compound	Curie temperature (lab-measured) [°C]
Fe3C (cementite, orthorhombic)	230
Co0.926Ti0.074 (α)	916
Li0.5Fe1.75Ga0.75O4 (quenched from 900 °C)	380
BaFe12O19 (permanent magnet material)	450
Fe2O3 (γ (maghemite), by extrapolation, transforms near 400 C)	600
MgFe1.38Cr0.62O4 (ceramic, from mixed sulfates calcined 8 h at 1000 C)	90
MnFe2O4 (spinel)	290
Ba3Fe32O49	451
Fe80.5B12Si7C0.5 (amorphous)	410
Fe3O4 (magnetite)	580
Co67Ni3Fe4Mo2B12Si12 (amorphous)	340
Ni50Fe50	480
Gd (0.73% impurity, mainly silicon)	16
NiAl0.25Fe1.75O4 (spinel)	506
Fe3C (orthorhombic)	210
Fe0.937Si0.063	740
Sm2Fe17N3 (R-3m, rhombohedral Th2Zn17 type)	470
Fe (bcc, ferrite, very dilute C in alpha-Fe)	770
Fe3O4	590
MnBi (film, hexagonal, vacuum evaporated, annealed at 300 C)	360
Co0.5Fe2.5O4 (Fd-3m, spinel)	540
Co	1117
Gd2Fe17N2.4	485
Fe4N	500
Cu2MnAl (Heusler, approximate composition 61% Cu, 26% Mn, 13% Al)	330
Y2Fe17	51
Ni50.0Mn28.9Ga21.1	100
Ho	-254
Mg1.4Fe1.2Sn0.4O4 (Fd-3m, spinel, quenched from 900 C)	-80
Fe3O4 (magnetite)	578
Fe (approximate value)	770
NiAl0.62Fe1.38O4 (spinel)	360